formula & method & formation enthalpy [kcal/mol] \\
\hline
Sb2O4 (298 K) & experiment & -213 \\
Pd(OH)4 (precipitated, 298 K) & experiment & -156 \\
U(SO4)2 (298 K) & experiment & -542 \\
CdBr2 (R-3m, CdCl2 type, 298 K) & experiment & -75 \\
Na2V5O13.3 (298 K) & experiment & -1100 \\
Ni2Al3 (298 K) & experiment & -68 \\
ReO2 (298 K) & experiment & -103 \\
As2O4 (298 K) & experiment & -190 \\
Cu3Al2 (298 K) & experiment & -26 \\
CdS & experiment & -36 \\
Ag2N2O2 & experiment & 34 \\
K4W(CN)8(H2O)2 & experiment & -273 \\
UOCl2 (298 K) & experiment & -260 \\
CaCO3 (R-3c, calcite, 298 K) & experiment & -290 \\
Er(OH)3 (298 K) & experiment & -340 \\
NH4NO2 (solid) & experiment & -65 \\
Sr(OH)2 & experiment & -217 \\
NaF (298 K) & experiment & -137 \\
MgF2 (298 K) & experiment & -265 \\
NdS2 (298 K) & experiment & -139 \\
SrO2 (tetragonal, 298 K) & experiment & -153 \\
Na2MnO4 & experiment & -274 \\
ZrSiO4 (298 K) & experiment & -484 \\
K3Fe(CN)6 & experiment & -55 \\